composition & method & defect level above the valence band [eV] \\
\hline
Ge (acceptor, for Cd) & experiment & 0.05 \\